Mg0.27Zn0.73O has a forbidden gap of around 3.92 eV.

LaMg0.6667Ta0.3333O3 is a wide-gap material. Its forbidden gap is around 4.6 eV.